Values from experiment

By experiment, one obtains for Ge a Debye temperature of 362 K.
Measurements on W (low-temperature value) yield a Debye temperature of 400 K.
By experiment, one obtains for ZnS (cubic, 300 K) a Debye temperature of 315 K.
Measurements on Au (measured at about half the Debye temperature) yield a Debye temperature of 165 K.
Measurements on Cs (from specific heat at T near half the Debye temperature, calorimetric) yield a Debye temperature of 45 K.
By experiment, one obtains for (Bi0.67Fe0.33)FeO3 (powder, perovskite-type, from fit of atomic displacement parameters, 10-650 K, diffraction) a Debye temperature of 368 K.
Measurements on Rh (effective bulk value, high-energy LEED limit, diffraction) yield a Debye temperature of 380 K.
Measurements on Br2 (solid, calorimetric) yield a Debye temperature of 111 K.
By experiment, one obtains for Ge (Debye fit near T/theta = 0.3, calorimetric) a Debye temperature of 370 K.
Measurements on Sn (tetragonal, approximate) yield a Debye temperature of 195 K.
Measurements on Cd (P63/mmc, A3) yield a Debye temperature of 209 K.
Measurements on VO2 (from heat capacity at 50-100 K, calorimetric) yield a Debye temperature of 700 K.